The band gap in CaS amounts to 4.4 eV. Ca₅In₂Sb₆ is known to have a band gap of 0.64 eV.